Experiment gives V2MgO4 (Fd-3m, spinel structure) a unit cell of a = 8.39 Å.